Experiments find that CaC2 (CaC2 III, monoclinic, nonprimitive cell of 8 formula units) has a unit cell of a = 8.36 Å, b = 4.2 Å, c = 11.25 Å.
Experiments find that PdF2 (tetragonal) has a unit cell of a = 4.94 Å, c = 3.387 Å.
Experiments find that LiGaSe2 has a unit cell of c = 6.541 Å.
Experiments find that SmFe7Co3Si2 (I4/mmm, ThMn12 type) has a unit cell of a = 8.431 Å, c = 4.729 Å.
Experiments find that Al2TiO5 (ceramic, orthorhombic, no ZrO2 added, made from Al-Ti slag, fired at 1400 C) has a unit cell of a = 3.598 Å, b = 9.4 Å, c = 9.538 Å.
Experiment gives Yb2(SO4)3(H2O)8 (monoclinic) a unit cell of a = 13.412 Å, b = 6.65 Å, c = 18.103 Å.
Experiments find that Mg2In (~C22, phase stable below 300 C) has a unit cell of a = 8.4 Å, c = 6.96 Å.
Experiments find that Nb2AlC (polycrystal, aluminium-poor samples) has a unit cell of a = 3.107 Å, c = 13.888 Å.